formula	piezoelectric coefficient d33 (measured) [pC/N]
BaTi0.9625Zr0.0375O3	260
(K0.48Na0.52)0.96Li0.04Nb0.85Ta0.15O3 (ceramic, perovskite)	186
Pb(Zn0.3333Nb0.6667)0.92Ti0.08O3 ([001]-poled, multidomain, effective 4mm symmetry, 298 K)	2890
K0.5Na0.5NbO3 (ceramic, spark plasma sintered, submicron grains, approximate)	148
K0.5Na0.5NbO3 (ceramic, 1 mol% ZnO added, 97% dense)	117
BaTiO3 (ceramic, tetragonal perovskite, grain-oriented ceramic, given in pm/V, along [110])	800
BaTiO3 (ceramic)	374
(K0.5Na0.5)0.94Ba0.06Nb0.94Zr0.003Ti0.057O3 (ceramic, Mn-doped)	234
Bi3NbTiO9 (ceramic, Aurivillius, textured 70%, hot pressed)	12
GeTe (film, effective value from converse effect, local tip measurement)	4.4
Bi2.25Nd0.75Ti1.5W0.5O9 (ceramic, orthorhombic Aurivillius m=2, poled at 35 kV/cm)	3.5
Bi0.71Ba0.29Fe0.696Ti0.297Zn0.007O3 (ceramic, coarse-grained, doped with 0.22 wt% MnO2)	150
PbMg0.2333Nb0.4667Ti0.3O3 (commercial PMN-30PT, Cerac., [001]-oriented, along [001])	1500
Bi0.47Na0.47Ba0.06TiO3 (ceramic, poled ceramic, 298 K)	154
K0.4365Na0.5335Li0.03Nb0.8Ta0.2O3 (ceramic, poled, sintered 1120 C 2 h)	181
Ba0.4Ca0.6Bi2Nb0.8Ta1.2O9 (ceramic)	45
BaTiO3 (tetragonal, engineered domains, neutral walls, domain size 15 um, along [111], 298 K)	274
Bi0.71Ba0.29Fe0.71Ti0.29O3 (ceramic, with 1.2 mol% MnO2 added)	169
Pb0.92La0.08Zr0.65Ti0.35O3 (ceramic)	682
Na0.44K0.03Bi0.47Ba0.06TiO3 (ceramic, made with BaTiO3 nanowires)	172
BaTiO3 (ceramic, tetragonal, textured ceramic, 97% texture, along [001])	274
LiNbO3 (R3c)	6
Na0.5K0.485Bi0.015Nb0.97Ti0.03O3 (ceramic)	195
Pb0.93La0.07Zr0.6Ti0.4O3 (ceramic)	710
PbTiO3 (tetragonal perovskite, single-domain, 298 K)	160
K0.47Na0.53NbO3 (poled along pseudocubic [001])	220
PbTiO3	160
PbMg0.2167Nb0.4333Ti0.35O3 (ceramic, coarse grained, poled at 3 kV/mm, 298 K)	525
(K0.5Na0.5Nb0.96Sb0.04O3)0.96(Bi0.5Na0.5Zr0.8Sn0.2O3)0.04 (ceramic, R-T phase coexistence, 298 K)	465
Ba0.94Ca0.06Ti0.925Zr0.075O3 (ceramic, rhombohedral-orthorhombic phase boundary, 298 K)	360
((K0.49Na0.49Li0.02)(Nb0.8Ta0.2)O3)0.95(CaZrO3)0.05 (ceramic, 001-textured, F001 90%)	330
(Na0.52K0.45)Li0.04Ta0.2Nb0.8O3 (ceramic, poled ceramic, 298 K)	196